Reported measurements

composition & method & work function [eV] \\
\hline
CaS (effective work function, 1113 to 1313 K) & experiment & 2.6 \\